Laboratory data

- Fe2SiO4 (298 K): longitudinal speed of sound (experimental) 6.84 km/s
- NaI (along [111], 293 K): longitudinal speed of sound (experimental) 2.6 km/s
- Pd: longitudinal speed of sound (experimental) 4.68 km/s
- MgSiO3 (perovskite, 300 K): longitudinal speed of sound (experimental) 10.7 km/s
- Tm (293 K): longitudinal speed of sound (experimental) 3.009 km/s
- CaGeO3 (perovskite, isotropic aggregate value): longitudinal speed of sound (experimental) 8.15 km/s
- Ca3Al2(SiO4)3 (Ia-3d, grossular garnet, isotropic average from elastic moduli, 300 K): longitudinal speed of sound (experimental) 9.29 km/s
- Pb5Ge3O11 (hexagonal, along c, 293 K): longitudinal speed of sound (experimental) 3.47 km/s
- MgSiO3 (orthorhombic perovskite, Hill average from single-crystal moduli): longitudinal speed of sound (experimental) 10.94 km/s
- SiO2 (amorphous, fused quartz): longitudinal speed of sound (experimental) 5.9 km/s
- KAlSi3O8 (K-feldspar, isotropic average): longitudinal speed of sound (experimental) 5.88 km/s
- Al: longitudinal speed of sound (experimental) 6.37 km/s